Measured properties

Researchers measured CeS (type II) and found that its magnetic order is antiferromagnetic.

When FeCo (Pm-3m, B2) is measured, the magnetic order is ferromagnetic.

When MnCr2O4 (Fd-3m, normal spinel) is measured, the magnetic order is ferrimagnetic.

When CoO (NaCl type, tetragonally distorted below Néel temperature) is measured, the magnetic order is antiferromagnetic.

Researchers measured ErMo6S8 (Chevrel phase) and found that its magnetic order is antiferromagnetic.

Researchers measured Fe2O3 (maghemite (γ), spinel) and found that its magnetic order is ferrimagnetic.

When Tl2Mn2O7 (α-pyrochlore) is measured, the magnetic order is ferromagnetic.

When Mn1.65Zn0.9Sn0.45O4 (I41/amd, hausmannite type) is measured, the magnetic order is ferrimagnetic.

Researchers measured CeSi (Pnma, FeB type) and found that its magnetic order is antiferromagnetic.

Researchers measured FePd3 (atomically ordered compound) and found that its magnetic order is ferromagnetic.

Researchers measured DyCuAl (Fe2P type) and found that its magnetic order is ferromagnetic.

When TbCr(CN)6(H2O)4 (orthorhombic) is measured, the magnetic order is ferrimagnetic.

When (NH4)2CuCl4 (ferromagnetic layers stacked antiparallel) is measured, the magnetic order is antiferromagnetic.

Researchers measured YCu3Fe4O12 (perovskite) and found that its magnetic order is ferrimagnetic.

When Fe2O3 (R-3c, hematite, bulk, below Morin transition near 260 K; weakly ferromagnetic (canted) above) is measured, the magnetic order is antiferromagnetic.

Researchers measured Bi0.66Pb0.34Fe0.33Cr0.33Ti0.34O3 (rhombohedral perovskite) and found that its magnetic order is ferrimagnetic.